{"formula": "PbBi4Te7 (298 K)", "source": "lab-measured", "standard entropy [J/(mol K)]": 655}
{"formula": "NH4F (P63mc, wurtzite type (B4), 298 K)", "source": "lab-measured", "standard entropy [J/(mol K)]": 72}